Laboratory data

CuCl (clamped) by measurement -> static permittivity 7.7
LiNbO3 (rhombohedral, 3m, unclamped, in the basal plane) by measurement -> static permittivity 78
NiWO4 (P2/c, ceramic, wolframite, at microwave frequency) by measurement -> static permittivity 13.3
BaPr2Ti4O12 (ceramic, at 1 MHz) by measurement -> static permittivity 91
AlAs (cubic) by measurement -> static permittivity 10.06
KAlSi3O8 (orthoclase, var. adularia, at radio frequencies, along c) by measurement -> static permittivity 4.5
CaCO3 (R-3c, calcite, field across cleavage, 100 Hz to 10 MHz) by measurement -> static permittivity 7.31
Sn (α, 300 K) by measurement -> static permittivity 24
PbNb2O6 (eps33, constant stress, along c, 298 K) by measurement -> static permittivity 180
CaLa4Ti5O17 ((110) layered perovskite, at microwave frequency) by measurement -> static permittivity 53.7
PbSO4 (anglesite) by measurement -> static permittivity 14
LiNbO3 (small alternating voltage, along c, 298 K) by measurement -> static permittivity 30
As2S3 (amorphous, 10^3 to 10^6 Hz) by measurement -> static permittivity 8.1
Ba4.2(Sm0.5Nd0.5)9.2Ti18O54 (ceramic, at 3.4 GHz) by measurement -> static permittivity 86
CaCO3 (aragonite, static (infinite wavelength), along a) by measurement -> static permittivity 9.14
Al2O3 (60 Hz to 1 MHz, alumina of specific gravity 3.1-3.9, 293 K) by measurement -> static permittivity 8.5